Values from experiment

Measurements on RbCl (doped with 0.27 mol% Sr2+) yield a Vickers hardness of 16 kgf/mm².

Measurements on USn (average microhardness) yield a Vickers hardness of 295 kgf/mm².

Measurements on TiC yield a Vickers hardness of 2500 kgf/mm².

By experiment, one obtains for B4C (HV1, average value) a Vickers hardness of 3700 kgf/mm².

Measurements on Mo2C (hcp, microhardness, 50 g load) yield a Vickers hardness of 1600 kgf/mm².

Measurements on Ni67.5Al20Cr12.5 (Pm-3m, polycrystal, L12 (γ'), rapidly quenched from melt, as-quenched) yield a Vickers hardness of 375 kgf/mm².

Measurements on Fe0.9799Rh0.0201 (77 K) yield a Vickers hardness of 202 kgf/mm².

By experiment, one obtains for Li2Si2O5 (amorphous, glass, 1000 g load) a Vickers hardness of 525 kgf/mm².

Measurements on PtSb0.73Bi0.27 (stumpflite, 50 g load) yield a Vickers hardness of 385 kgf/mm².

Measurements on Pt0.798Ir0.202 (annealed, 20 wt% Ir) yield a Vickers hardness of 200 kgf/mm².

By experiment, one obtains for Cr2O3 a Vickers hardness of 2960 kgf/mm².

By experiment, one obtains for ZrB2 (microhardness) a Vickers hardness of 2200 kgf/mm².

By experiment, one obtains for Al2O3 (R-3c, ceramic, corundum, sintered, approximate value) a Vickers hardness of 2800 kgf/mm².

Measurements on TiC (film, HV0.01, mean value, tool coating) yield a Vickers hardness of 3500 kgf/mm².

By experiment, one obtains for Sb a Vickers hardness of 42 kgf/mm².

Measurements on CaCO3 (calcite) yield a Vickers hardness of 96 kgf/mm².